Experiments find that Ti (P63/mmc, A3 (hcp), shorter of two near-neighbour distances, for Ti-Ti, 298 K) has a bond length of 2.896 Å. Experiment gives CuF2 (monoclinic distorted rutile type, four short bonds of distorted octahedron, for Cu-F) a bond length of 1.93 Å. Experiments find that As4S4 (realgar, for As-As) has a bond length of 2.566 Å. Experiment gives Cr2AlC (H-AlCCr2 type, hP8, for Cr-C) a bond length of 1.985 Å. Experiments find that Mg6.6Fe0.4(SiO4)3F(OH) (Pnma, humite, mean over Si2 tetrahedron, for Si-O) has a bond length of 1.627 Å. Experiment gives La (α, hexagonal ABAC, for La-La, 293 K) a bond length of 3.733 Å. Experiment gives Cu(ReO4)2 (C2/m, monoclinic, four equatorial bonds of elongated CuO6 octahedron, for Cu-O) a bond length of 1.95 Å. Experiments find that SnO2 (P42/mnm, rutile type, mean over the octahedron, for Sn-O) has a bond length of 2.054 Å.